Na2Ca2Si3O9 (at 589 nm, least principal value) | experimental | refractive index 1.595